Kr (solid, for Kr-Kr) was studied experimentally, and its bond length equals 4.03 Å. Zr3Al (Pm-3m, L1_2, for Zr-Al) was studied experimentally, and its bond length equals 3.092 Å. Eu3SiO5 (Sr3SiO5 type, mean over 8-coordinated Eu site, for Eu-O) was studied experimentally, and its bond length equals 2.64 Å. As measured, LiPN2 (I-42d, powder, for P-N) is found to have a bond length of 1.65 Å. K3BrO (for K-O) was studied experimentally, and its bond length equals 2.61 Å. Fe3O4 (Fd-3m, inverse spinel, tetrahedral site, for Fe-O, 298 K) was studied experimentally, and its bond length equals 1.87 Å. As measured, SbCl3 (Pnma, for Sb-Cl) is found to have a bond length of 2.36 Å. As measured, VOCl2 (Immm, powder, for V-Cl) is found to have a bond length of 2.36 Å. KAlSi3O8 (low microcline, mean over T1O tetrahedron, Pontiskalk, for Al-O) was studied experimentally, and its bond length equals 1.735 Å. Sb2O3 (Pccn, valentinite, for Sb-O) was studied experimentally, and its bond length equals 1.977 Å. CaBePO4F (herderite, shortest of three, for Be-O) was studied experimentally, and its bond length equals 1.55 Å. LiV2O5 (Cmcm, powder, δ, shortest distance in square pyramid, for V-O) was studied experimentally, and its bond length equals 1.62 Å. Au3Cu (cubic, ordered, for Au-Au) was studied experimentally, and its bond length equals 2.81 Å. HF (solid, F to F distance across F-H...F hydrogen bond, for F-F) was studied experimentally, and its bond length equals 2.49 Å. As measured, KTiNbO5 (mean of 8 K-O, for K-O) is found to have a bond length of 2.91 Å. As measured, Mg3Si4O10(OH)2 (talc, mean of tetrahedron, site Si2, for Si-O) is found to have a bond length of 1.622 Å. GaPO4 (C2221, powder, low-cristobalite, average, for Ga-O, 298 K) was studied experimentally, and its bond length equals 1.85 Å. As measured, TiO2 (Pbca, brookite, Ti-O(IIc) bond, for Ti-O, 898 K) is found to have a bond length of 1.937 Å. Co2(O2)(NH3)10(SCN)4 (bridging peroxo group, for O-O) was studied experimentally, and its bond length equals 1.469 Å. As measured, Mg3Al2Si3O12 (Ia-3d, pyrope (garnet), 8-coordinated site, shorter of two distances, for Mg-O) is found to have a bond length of 2.196 Å. As measured, Hg2GeO4 (Fddd, thenardite type, for Ge-O) is found to have a bond length of 1.75 Å. As measured, Ar (Fm-3m, fcc, for Ar-Ar) is found to have a bond length of 3.83 Å. As measured, TiS3 (P21/m, ZrSe3 type, variant B, shortest metal-chalcogen distance, for Ti-S) is found to have a bond length of 2.358 Å. AgI (F-43m, β-ZnS type, for Ag-I) was studied experimentally, and its bond length equals 2.81 Å. SmLiO2 (P21/c, powder, δ, shortest of seven, for Sm-O) was studied experimentally, and its bond length equals 2.37 Å. As measured, CuF2 (rutile type, the four equal bonds of the octahedron, for Cu-F) is found to have a bond length of 1.93 Å. As measured, Ni2P2O7 (β, mean over all PO4 tetrahedra, for P-O) is found to have a bond length of 1.51 Å. As measured, SbF3 (Ama2, for Sb-F) is found to have a bond length of 1.9 Å. As measured, (NH4)2SbCl5 (shortest of several unequal bonds, for Sb-Cl) is found to have a bond length of 2.36 Å. As measured, In2Se3 (α, hexagonal layer structure, octahedral In, for In-Se) is found to have a bond length of 2.95 Å. As measured, ZnO (P63mc, wurtzite, three basal bonds, for Zn-O) is found to have a bond length of 1.974 Å. Be3Al2Si6O18 (beryl, mean of four bonds, tetrahedral Be site, for Be-O) was studied experimentally, and its bond length equals 1.654 Å.